Some typical values of the band gap are 2.88 eV for SrTb₂S₄ and 1.62 eV for Cu₃TbS₃.